{"formula": "ZnO (zincite)", "source": "measured", "density [g/cm³]": 5.6}
{"formula": "Au", "source": "measured", "density [g/cm³]": 19}
{"formula": "NaMg3Cr6(BO3)3Si6O18(OH)4 (chromdravite (tourmaline), average for natural mineral)", "source": "measured", "density [g/cm³]": 3.4}
{"formula": "NH4Cl (sal ammoniac)", "source": "measured", "density [g/cm³]": 1.5}
{"formula": "CdIn2S4 (Fd-3m, spinel)", "source": "measured", "density [g/cm³]": 4.9}
{"formula": "Zr2Be17", "source": "measured", "density [g/cm³]": 3.1}
{"formula": "HgS (F-43m, metacinnabar, specific gravity)", "source": "measured", "density [g/cm³]": 7.7}
{"formula": "CuAlAsO5 (urusovite, calculated from X-ray cell)", "source": "measured", "density [g/cm³]": 3.9}
{"formula": "CeO2 (cubic, theoretical density)", "source": "measured", "density [g/cm³]": 7.3}
{"formula": "AsSbS3 (P21/c, getchellite, synthetic)", "source": "measured", "density [g/cm³]": 4}
{"formula": "Al2O3 (Czochralski, 99.9% pure)", "source": "measured", "density [g/cm³]": 4}
{"formula": "Ag1.55Cu0.45S (form II (cubic, Z=2), 389 K)", "source": "measured", "density [g/cm³]": 6.7}
{"formula": "ThP (Fm-3m, NaCl type, P-deficient, 298 K)", "source": "measured", "density [g/cm³]": 8.8}
{"formula": "MgHAsO4(H2O)7 (roesslerite, artificial crystals, specific gravity)", "source": "measured", "density [g/cm³]": 1.9}
{"formula": "Li4SiO4 (ceramic, biphasic sample with nominal 50 mol% Li2TiO3)", "source": "measured", "density [g/cm³]": 2.4}
{"formula": "Ge (diamond, 293 K)", "source": "measured", "density [g/cm³]": 5.3}
{"formula": "Cu6WSnS8 (kiddcreekite, cubic, X-ray density)", "source": "measured", "density [g/cm³]": 4.9}
{"formula": "CsI (Na-doped, 298 K)", "source": "measured", "density [g/cm³]": 4.5}
{"formula": "BaCO3 (cubic, 1348 K)", "source": "measured", "density [g/cm³]": 3.9}
{"formula": "Al2SiO4F2 (Pnma, topaz)", "source": "measured", "density [g/cm³]": 3.5}
{"formula": "Mg(NH4)(PO4)(H2O)6 (Pmn21, struvite, calculated from unit cell)", "source": "measured", "density [g/cm³]": 1.7}
{"formula": "Cd3Pb3TeP2O14 (polycrystal, trigonal)", "source": "measured", "density [g/cm³]": 6.6}
{"formula": "ZnS (F-43m, sphalerite, specific gravity of mineral)", "source": "measured", "density [g/cm³]": 4.1}
{"formula": "Al2O3 (R-3c, corundum, X-ray density)", "source": "measured", "density [g/cm³]": 4}